- RbI3 (orthorhombic): melting point (experimental) 190 °C
- UN: melting point (experimental) 2847 °C
- Ta2B (tetragonal): melting point (experimental) 2417 °C
- Be3N2 (approximate, volatile below melting): melting point (experimental) 2200 °C
- Ti2O3 (approximate): melting point (experimental) 1900 °C
- KHg2: melting point (experimental) 275 °C
- RbCdCl3 (congruent): melting point (experimental) 514 °C
- AuSn: melting point (experimental) 418 °C